Task: give the experimental result for Ti3P.
Answer: density 4.624 g/cm³

Task: give the experimental result for KSCN (printed as relative density).
Answer: density 1.886 g/cm³